{"formula": "Cu2HgSnSe4 (tetragonal)", "source": "experimental", "unit cell": "a = 5.818 Å"}
{"formula": "B2Se3 (B2S3 type, monoclinic, converted from measured pseudo-orthorhombic cell)", "source": "experimental", "unit cell": "a = 4.055 Å, b = 10.43 Å, c = 19.42 Å"}
{"formula": "CeRh2 (Fd-3m, C15 Cu2Mg type)", "source": "experimental", "unit cell": "a = 7.538 Å"}
{"formula": "La2Hf2O7 (Fd-3m, powder, pyrochlore, calcined at 1200 °C)", "source": "experimental", "unit cell": "a = 10.753 Å"}